Ti (polycrystal, commercially pure) by measurement -> shear modulus 40 GPa